Values from experiment

B (P42/nnm, tetragonal, 50 atoms per cell) | measured | unit cell a = 8.74 Å, c = 5.07 Å
PbSO3 (scotlandite, monoclinic) | measured | unit cell b = 5.333 Å
MoRuP (Co2P type, 298 K) | measured | unit cell a = 6.035 Å, b = 6.944 Å, c = 3.857 Å
HIO3 (orthorhombic) | measured | unit cell a = 5.53 Å, b = 5.92 Å, c = 7.75 Å
(La0.95Eu0.05)2O2SO4 (powder, monoclinic) | measured | unit cell a = 14.273 Å, b = 4.263 Å, c = 8.343 Å
B(OH)3 (sassolite) | measured | unit cell a = 7.04 Å, b = 7.05 Å, c = 6.58 Å
FeV (cubic) | measured | unit cell a = 2.89 Å
CuZr (Pm-3m, CsCl type) | measured | unit cell a = 3.262 Å
MoO3 | measured | unit cell a = 13.855 Å, b = 3.696 Å, c = 3.963 Å
Ni10P3Sn5 (powder, T3, triclinic Ni10P3Sn5 type) | measured | unit cell c = 10.123 Å
UAl4 (body-centered orthorhombic, from dissolution of U in molten Al) | measured | unit cell a = 4.397 Å, b = 6.251 Å, c = 13.714 Å
Ca4Nd6Si6O24(OH)2 (apatite, hydrothermally synthesized) | measured | unit cell a = 9.56 Å, c = 7 Å